{"formula": "Th2S5 (Pbcn, orthorhombic)", "source": "measured", "density [g/cm³]": 6.99}
{"formula": "Mo (heavily worked)", "source": "measured", "density [g/cm³]": 10.3}
{"formula": "Sb2S2O (kermesite)", "source": "measured", "density [g/cm³]": 4.7}
{"formula": "Ge0.18As0.23Se0.59 (amorphous)", "source": "measured", "density [g/cm³]": 4.434}
{"formula": "Mn2GeO4 (Pbam, powder, δ, Sr2PbO4 type)", "source": "measured", "density [g/cm³]": 5.69}
{"formula": "B4C (ceramic, hot pressed, minor secondary phases, porosity below 0.1%)", "source": "measured", "density [g/cm³]": 2.51}
{"formula": "Y3Al5O12 (garnet, 298 K)", "source": "measured", "density [g/cm³]": 4.55}
{"formula": "Hg3Se2Br2 (orthorhombic, calculated from X-ray cell)", "source": "measured", "density [g/cm³]": 7.58}
{"formula": "Al3Zr (tetragonal)", "source": "measured", "density [g/cm³]": 4.1}
{"formula": "CdBr2 (298 K)", "source": "measured", "density [g/cm³]": 5.19}
{"formula": "Nd2S3 (β)", "source": "measured", "density [g/cm³]": 5.2}
{"formula": "FeCO3 (siderite, specific gravity of mineral)", "source": "measured", "density [g/cm³]": 3.96}